[measured] Bi4(GeO4)3 (cubic -43m, r41, unclamped, 450 to 620 nm): Pockels coefficient = 1.03 pm/V
[measured] ZnS (at 630 nm, hexagonal (6mm), r13, clamped, magnitude, sign opposite to r33): Pockels coefficient = 0.92 pm/V
[measured] RbH2AsO4 (r63, unclamped, 546-633 nm): Pockels coefficient = 13 pm/V
[measured] GaAs (cubic (-43m), r41, clamped, at 900 to 1080 nm): Pockels coefficient = 1.2 pm/V
[measured] CdSe (at 3391.3 nm, hexagonal, 6mm, r13, clamped, 298 K): Pockels coefficient = 1.81 pm/V
[measured] CdS (at 589 nm, effective rc, unclamped, magnitude only): Pockels coefficient = 4 pm/V
[measured] RbTiOPO4 (at 633 nm, r23): Pockels coefficient = 17.1 pm/V
[measured] InP (F-43m, at 1306 nm, zincblende, r41, unclamped (constant stress)): Pockels coefficient = -1.53 pm/V
[measured] LiTaO3 (at 633 nm, trigonal 3m, r13, unclamped): Pockels coefficient = 8.4 pm/V
[measured] Ag3AsS3 (at 632.8 nm, proustite, r33, unclamped): Pockels coefficient = 1.6 pm/V
[measured] LiNbO3 (at 633 nm, r51, adiabatic, about 10 kHz): Pockels coefficient = 32.6 pm/V
[measured] BaTiO3 (P4mm, tetragonal perovskite, effective coefficient r_eff, not a single tensor component): Pockels coefficient = 148 pm/V
[measured] PbTiO3 (at 633 nm, r33, clamped): Pockels coefficient = 5.9 pm/V
[measured] LiNbO3 (R3c, at 633 nm, r33, clamped, congruent composition): Pockels coefficient = 31 pm/V
[measured] InP (at 1208 nm, r41, unclamped): Pockels coefficient = -1.49 pm/V
[measured] LiNbO3 (at 633 nm, trigonal, r33, clamped): Pockels coefficient = 30.8 pm/V
[measured] ZnTe (F-43m, zincblende, r41): Pockels coefficient = 4.45 pm/V
[measured] CdTe (r41, 300 K): Pockels coefficient = 6.8 pm/V
[measured] Ba2NaNb5O15 (at 633 nm, r13, at zero frequency): Pockels coefficient = 15 pm/V
[measured] Sr0.75Ba0.25Nb2O6 (at 630 nm, effective coefficient rc, not a single component): Pockels coefficient = 1090 pm/V
[measured] GaAs (at 10600 nm, r41, clamped): Pockels coefficient = 1.6 pm/V
[measured] LiNbO3 (at 633 nm, r13 (r113), unclamped, about 10 kHz): Pockels coefficient = 9.6 pm/V
[measured] Ba0.5Sr0.5TiO3 (film, linear coefficient r, field increasing): Pockels coefficient = 70 pm/V
[measured] GaAs (r41): Pockels coefficient = 1.5 pm/V
[measured] CdS (P63mc, at 3390 nm, wurtzite, effective rc, unclamped): Pockels coefficient = 6.4 pm/V
[measured] Ba4.78Na1.22Nb9.22Ti0.78O30 (effective r_c, from half-wave voltage, 298 K): Pockels coefficient = 46.4 pm/V
[measured] Ba0.39Sr0.61Nb2O6 (at 488 nm): Pockels coefficient = 216 pm/V
[measured] BaB2O4 (β, r_yyy): Pockels coefficient = 2.1 pm/V
[measured] GaN (at 633 nm, r13): Pockels coefficient = 0.57 pm/V
[measured] LiNbO3 (at 633 nm, r13, clamped and unclamped equal, absolute value, congruent, 2.5 mol% ZrO2): Pockels coefficient = 7.2 pm/V
[measured] LiNbO3 (at 633 nm, r22 (r222), unclamped, 0.25 mol% In-doped congruent, 298 K): Pockels coefficient = 5.4 pm/V
[measured] LiTaO3 (at 633 nm, effective rc, clamped): Pockels coefficient = 25.5 pm/V